Laboratory data

Experiments find that Te (approximate, 298 K) has an optical gap of 0.32 eV.
Experiments find that TiO2 (I41/amd, film, anatase, undoped, plasma electrolytic oxidation coating) has an optical gap of 3.01 eV.
Experiments find that ZnO (P63mc, film, wurtzite, doped with 0.86 at.% V, sputtered at 150 C, transmittance and reflectance) has an optical gap of 3.44 eV.
Experiments find that B2O3 (amorphous) has an optical gap of 7.2 eV.
Experiments find that Cu2O (powder, truncated polyhedral particles, p-type, optical absorption) has an optical gap of 1.9 eV.
Experiment gives V2O5 (orthorhombic, E parallel b, along b) an optical gap of 2.19 eV.
Experiment gives TiO2 (I41/amd, powder, anatase, Fermi-Dirac fit of absorption edge, diffuse reflectance spectroscopy, 298 K) an optical gap of 3.34 eV.
Experiments find that CuInSe2 (300 K) has an optical gap of 1.01 eV.